Experimental results

When Al(OH)3 (P21/c, gibbsite, relative density of mineral) is measured, the density is 2.4 g/cm³.
When NiTe2O5 (Pnma) is measured, the density is 5.71 g/cm³.